Measured properties

formula, source, elastic constant C12 [GPa]
"RbF (Fm-3m, NaCl type, 300 K)", experimental, 14.49